By experiment, one obtains for CsV(P2O7) a unit cell of a = 7.701 Å, b = 9.997 Å, c = 8.341 Å.
By experiment, one obtains for PrBi (Fm-3m, NaCl type, 298 K) a unit cell of a = 6.46 Å.
Measurements on ScPo (P63/mmc, anti-NiAs type, 298 K) yield a unit cell of a = 4.206 Å, c = 6.92 Å.
Measurements on PbCl2 (cotunnite, 299 K) yield a unit cell of a = 4.535 Å, b = 7.62 Å, c = 9.05 Å.
Measurements on CaHPO4 (monetite, triclinic) yield a unit cell of a = 6.9 Å, b = 7 Å, c = 6.65 Å.
Measurements on Na6Mg2SO4(CO3)4 (tychite) yield a unit cell of a = 13.9 Å.
Measurements on Li2SiO3 (orthorhombic) yield a unit cell of a = 9.41 Å, b = 5.43 Å, c = 4.66 Å.
Measurements on Sm2SnS5 (orthorhombic) yield a unit cell of c = 3.9 Å.
By experiment, one obtains for SmFeAsO0.78H0.22 (P4/nmm, ZrCuSiAs type) a unit cell of a = 3.91 Å, c = 8.45 Å.
By experiment, one obtains for CsBF4 (barite type) a unit cell of a = 9.67 Å, b = 5.88 Å, c = 7.64 Å.
By experiment, one obtains for Ba(Zn0.5Re0.5)O3 ((NH4)3FeF6 type) a unit cell of a = 8.106 Å.
Measurements on Ni3N (hexagonal) yield a unit cell of a = 2.668 Å, c = 4.294 Å.
By experiment, one obtains for ErCr2Al20 (Fd-3m, CeCr2Al20 type) a unit cell of a = 14.38 Å.
Measurements on Co0.66Mo6Te8 (R-3, rhombohedral, hexagonal axes) yield a unit cell of a = 10.18 Å, c = 11.58 Å.
By experiment, one obtains for As (R-3m, A7, 293 K) a unit cell of a = 3.763 Å, c = 10.555 Å.
By experiment, one obtains for La1.9Bi0.1Cu0.5Mn1.5O6 (powder, orthorhombic perovskite, 298 K) a unit cell of a = 5.508 Å, b = 7.793 Å, c = 5.534 Å.
By experiment, one obtains for TiN (cubic, reference value a0) a unit cell of a = 4.246 Å.
Measurements on MnAs (P63/mmc, NiAs type (B8)) yield a unit cell of a = 3.72 Å, c = 5.71 Å.
Measurements on CdS (F-43m, zincblende) yield a unit cell of a = 5.833 Å.
By experiment, one obtains for SrSe a unit cell of a = 6.237 Å.
Measurements on Ho3Ni0.5SnS7 (hexagonal) yield a unit cell of a = 9.541 Å, c = 6.184 Å.
By experiment, one obtains for Ca0.871Mg0.129CO3 (R-3c, calcite) a unit cell of a = 4.938 Å.
Measurements on AlP (cubic, 298 K) yield a unit cell of a = 5.467 Å.
By experiment, one obtains for BaTiO3 (tetragonal perovskite, 298 K) a unit cell of a = 3.99 Å, c = 4.03 Å.
By experiment, one obtains for NaCdIn2(PO4)3 (monoclinic) a unit cell of c = 6.575 Å.
Measurements on AgCNO (fulminate I, orthorhombic, 298 K) yield a unit cell of a = 3.86 Å, b = 10.72 Å, c = 5.86 Å.
By experiment, one obtains for ZnIn2S4 (polytype VI_b) a unit cell of c = 74.04 Å.
By experiment, one obtains for Yb (Fm-3m, fcc) a unit cell of a = 5.488 Å.
By experiment, one obtains for CaBr2 (CaCl2 type (C35)) a unit cell of a = 6.55 Å, b = 6.88 Å, c = 4.34 Å.
By experiment, one obtains for Pu (bcc, high-temperature phase, above 750 K) a unit cell of a = 3.638 Å.
Measurements on ThP0.7 (Fm-3m, NaCl type) yield a unit cell of a = 5.818 Å.
By experiment, one obtains for Mn3C (orthorhombic) a unit cell of a = 5.08 Å, b = 6.712 Å, c = 4.53 Å.